In the laboratory, Cu3Au (ordered, ordered (annealed) alloy, point-contact lambda derived from spectra, 4.2 K) shows an electron–phonon coupling constant of 0.13.
According to lab measurements, Nb75Ge25 (amorphous, from McMillan equation with mu* = 0.13, McMillan) has an electron–phonon coupling constant of 0.63.
According to lab measurements, Ti (from Tc and Debye temperature, mu* = 0.13, McMillan) has an electron–phonon coupling constant of 0.38.
In the laboratory, Nb0.203Mo0.282Ru0.336Rh0.076Pd0.103 (hcp) shows an electron–phonon coupling constant of 0.66.
According to lab measurements, Ta (Im-3m, bcc) has an electron–phonon coupling constant of 0.75.
According to lab measurements, Nb3Sn (film, low-resistivity film, Tc 17.8 K, McMillan) has an electron–phonon coupling constant of 1.8.
In the laboratory, V (tunnelling) shows an electron–phonon coupling constant of 0.8.
According to lab measurements, Zr0.5Nb0.5 (bcc, from measured Tc with mu* = 0.13, McMillan) has an electron–phonon coupling constant of 0.88.
In the laboratory, Ti (P63/mmc, hcp) shows an electron–phonon coupling constant of 0.54.
According to lab measurements, Nb3Al (Eliashberg analysis, tunnelling) has an electron–phonon coupling constant of 1.7.
In the laboratory, Sn (recommended thermodynamic lambda) shows an electron–phonon coupling constant of 0.72.
In the laboratory, Mg (recommended thermodynamic lambda) shows an electron–phonon coupling constant of 0.35.
In the laboratory, Ti (P63/mmc, hcp) shows an electron–phonon coupling constant of 0.38.
In the laboratory, In (recommended thermodynamic lambda) shows an electron–phonon coupling constant of 0.8.
According to lab measurements, Nb3Ga (Pm-3n, A15) has an electron–phonon coupling constant of 1.7.
According to lab measurements, Ta (tunnelling) has an electron–phonon coupling constant of 0.68.
According to lab measurements, Cd2Re2O7 (alpha-pyrochlore, McMillan) has an electron–phonon coupling constant of 0.42.
In the laboratory, Lu shows an electron–phonon coupling constant of 0.31.
In the laboratory, W (bulk value) shows an electron–phonon coupling constant of 0.28.
In the laboratory, La0.72Al0.28 (amorphous, from low-temperature thermopower enhancement) shows an electron–phonon coupling constant of 1.05.
In the laboratory, Os (empirical, from tunnelling, Tc and specific heat) shows an electron–phonon coupling constant of 0.39.
In the laboratory, Pb0.7Bi0.3 shows an electron–phonon coupling constant of 2.
In the laboratory, Zr0.64W0.36 (amorphous, film, from measured Tc, mu* = 0.13, Debye temperature scaled from Zr3Rh, McMillan) shows an electron–phonon coupling constant of 0.67.
According to lab measurements, Be (empirical, from tunnelling or Tc measurements) has an electron–phonon coupling constant of 0.24.